When Nd2Pd3Ge5 (powder, U2Co3Si5 type, arc-melted sample) is measured, the unit cell is a = 10.133 Å, b = 12.053 Å, c = 6.122 Å.

When NaO2 (III, marcasite type, 173 K) is measured, the unit cell is a = 4.26 Å, b = 5.54 Å, c = 3.44 Å.